{"formula": "BaSO4 (listed as ordinary, least principal value)", "source": "lab-measured", "refractive index": 1.631}
{"formula": "FeWO4 (at 671 nm, ferberite)", "source": "lab-measured", "refractive index": 2.4}